| composition | bond length [Å], measured |
|---|---|
| Cu2OCl2 (Fddd, for Cu-Cl) | 2.29 |
| Ni3Ga (nearest-neighbour distance, Fe-doped) | 2.5 |
| CoAs3 (Im-3, skutterudite, for Co-As, 298 K) | 2.34 |
| Pu5Ir3 (I4/mcm, W5Si3 type, approximately stoichiometric, for Pu-Pu) | 2.86 |
| CuSO4(H2O)5 (water-sulfate bond with O...O 2.75 A, for O-H) | 0.97 |
| CrB41 (R-3m, β-rhombohedral boron type, shortest Cr-B, Cr(2)-B(11), both sites partially occupied, for Cr-B) | 2.005 |
| HgI2 (for Hg-I) | 2.788 |
| Mg3Al2Si4O12 (pyrope garnet, for Si-O) | 1.64 |
| CdGeP2 (crystalline, for Ge-P) | 2.33 |
| HgF2 (for Hg-F) | 2.399 |
| (YS)1.23NbS2 (misfit layer, for Nb-S) | 2.47 |
| Ag2.4In2Mo15Se19 (R-3c, In2Mo15Se19 type, shortest Mo-Mo, within Mo3 triangle of Mo9 cluster, for Mo-Mo) | 2.648 |